Values from experiment

By experiment, one obtains for Al (isotropic solid, 293 K) a Poisson's ratio of 0.34.

Measurements on YS (Fm-3m, polycrystal, NaCl type) yield a Poisson's ratio of 0.284.

Measurements on Ru (P63/mmc, hcp, annealed, 298 K) yield a Poisson's ratio of 0.25.

By experiment, one obtains for Al (typical value) a Poisson's ratio of 0.34.